Experimental results

Measurements on TiO2 (for O, 1223 to 1673 K) yield an activation energy of diffusion of 2.86 eV.
Measurements on Li (self-diffusion, for Li) yield an activation energy of diffusion of 0.58498 eV.
By experiment, one obtains for Si (neutral-defect contribution to intrinsic diffusivity, for Al) an activation energy of diffusion of 3.41 eV.
By experiment, one obtains for InSb (for Zn, 673 to 773 K) an activation energy of diffusion of 2.6 eV.
By experiment, one obtains for Si (concentration dependence not taken into account, for In, 1378 to 1633 K) an activation energy of diffusion of 3.9 eV.
Measurements on Cu (bulk (lattice) path, for Cu) yield an activation energy of diffusion of 2.1 eV.
Measurements on Kr (solid, for Kr) yield an activation energy of diffusion of 0.208 eV.
Measurements on Si (same for neutral and p/ni-dependent terms, for B) yield an activation energy of diffusion of 3.46 eV.
By experiment, one obtains for Fe (austenite, carbon in austenite, for C, 1173 to 1573 K) an activation energy of diffusion of 1.5177 eV.
By experiment, one obtains for Ni0.97S (for Ni, along c, 998 to 1153 K) an activation energy of diffusion of 1.11 eV.
Measurements on Ge (for Na, 933 to 1103 K) yield an activation energy of diffusion of 1.55 eV.
Measurements on Ag (self-diffusion, average of experimental values, for Ag) yield an activation energy of diffusion of 1.9 eV.
Measurements on Ni0.97S (for Ni, in the basal plane, 998 to 1153 K) yield an activation energy of diffusion of 1.11 eV.
By experiment, one obtains for KAlSi3O8 (adularia, for O, 673 to 973 K) an activation energy of diffusion of 1.28 eV.
By experiment, one obtains for Pt (Fm-3m, fcc, for Pt) an activation energy of diffusion of 2.96 eV.
Measurements on Ni2Si (lattice diffusion, from parabolic silicide growth, for Ni) yield an activation energy of diffusion of 2.48 eV.